[experimental] Ho (P63/mmc, hcp, 298 K): heat capacity = 27.2 J/(mol K)
[experimental] Re (298 K): heat capacity = 26 J/(mol K)
[experimental] BiOCl (298 K): heat capacity = 74.04 J/(mol K)
[experimental] PdO (298 K): heat capacity = 31.41 J/(mol K)